| compound | cohesive energy [kJ/mol], measured |
|---|---|
| Au (Fm-3m, fcc) | 368.4 |
| Hf (hcp, standard enthalpy of atomisation, 298 K) | 619 |
| Dy (standard enthalpy of atomisation from the element's standard state, not 0 K energy) | 290 |
| Rb (standard atomisation enthalpy) | 86 |